Experimental results

MnEr4S7 (C2/m, monoclinic, Y5S7 type) | experimental | density 6.05 g/cm³
Al (particle specific gravity) | experimental | density 2.7 g/cm³